{"formula": "SmPb2BiS5 (orthorhombic)", "source": "measured", "unit cell": "a = 19.14 Å, b = 23.89 Å, c = 4.09 Å"}